Measured properties

According to lab measurements, N2 (P63/mmc, hexagonal) has a melting point of 63.13 K.